Laboratory data

| composition | Debye temperature [K], measured |
|---|---|
| GaS (P63/mmc, hexagonal) | 215 |
| Cs (from heat capacity at T near half the Debye temperature, calorimetric) | 45 |
| Al (approximate value) | 395 |
| Cu (from electrical resistivity, resistivity) | 333 |
| Al (mostly from low-temperature calorimetry) | 428 |
| Ho (P63/mmc, α, c.p.h., 298 K) | 161 |
| Ba8Ni3.1Si42.9 (clathrate type-I, calorimetric) | 424 |
| P2O5 (amorphous, elastic) | 307 |
| Sn (bulk metal) | 189 |
| YBa2Cu3O6.7 (p-type) | 380 |
| Np (calorimetric, 298 K) | 163 |
| HfC (per gram-atom of alloy, elastic) | 553 |
| Eu0.1Co4Sb12 (skutterudite, nominal composition, measured void occupancy 7.9%, calorimetric) | 291 |
| Al (high-temperature value, T > theta/5, calorimetric) | 385 |
| InSb (low-temperature limit, from 1-20 K heat capacity, calorimetric) | 200 |
| As (rhombohedral) | 282 |